## Na2CO3(H2O)10 (monoclinic, 288 K)
Measured results
density: 1.44 g/cm³

## BaAl2Se4 (P4/nnc, directly measured density)
Measured results
density: 4.18 g/cm³

## SiO2 (amorphous, film, CVD from SiCl2H2 + N2O at 900 C, contains Cl)
Measured results
density: 2.2 g/cm³

## CaSO4 (anhydrite, specific gravity)
Measured results
density: 2.9 g/cm³

## Pd (293 K)
Measured results
density: 11.995 g/cm³

## U (Im-3m, γ, bcc, high-temperature phase)
Measured results
density: 18.06 g/cm³

## CaMnSiO4 (glaucochroite)
Measured results
density: 3.441 g/cm³

## TiO2 (I4/m, hollandite TiO2(H))
Measured results
density: 3.46 g/cm³

## Cd(NO3)2(H2O)4 (rhombic, 290 K)
Measured results
density: 2.455 g/cm³

## ZnSb2O6 (P42/mnm, ordonezite)
Measured results
density: 6.64 g/cm³

## Ba3NiSb2O9 (P63mc, hexagonal elpasolite)
Measured results
density: 6.64 g/cm³

## Pb (solid at melting point, 601 K)
Measured results
density: 11.04 g/cm³

## BeBr2 (298 K)
Measured results
density: 3.47 g/cm³

## YbCl3(H2O)6 (specific gravity)
Measured results
density: 2.575 g/cm³

## SrI2(H2O)6 (P-31m)
Measured results
density: 2.67 g/cm³

## CuCl2(H2O)2 (orthorhombic crystals)
Measured results
density: 2.51 g/cm³

## FeO
Measured results
density: 5.99 g/cm³

## SrZn(SeO3)2 (monoclinic, calculated from X-ray cell)
Measured results
density: 4.35 g/cm³

## Ni (Fm-3m, cubic, calculated from X-ray lattice constants)
Measured results
density: 8.91 g/cm³

## NaBaPO4(H2O)9 (nabaphite)
Measured results
density: 2.3 g/cm³

## MoSi2 (I4/mmm, C11b, X-ray density)
Measured results
density: 6.24 g/cm³

## Ni3(PO4)2(H2O)8 (C2/m)
Measured results
density: 2.85 g/cm³

## Ca2CuO3 (Immm, X-ray density)
Measured results
density: 4.21 g/cm³

## NaNH2
Measured results
density: 1.4 g/cm³